Table 6. Bandgap of some solids
Material	Eg (eV)
Zn₃In₂S₆	2.81
zinc diiodide	4.75